Yb2Ni12P7 is a metal, with no band gap.

The band gap of nickelous oxide is about 3.85 eV.

ThNiAsN has no band gap: it is a metal.

What is the band gap of Ni21Zr8? It has none, as it is a metal.

LuNiAl is metallic, so its band gap is 0 eV.

Cu0.9Ni0.1 is a metal (E_g = 0 eV).